Experimental results

## NaAlH4 (experimental density, tetragonal)
Lab-measured results
density: 1.28 g/cm³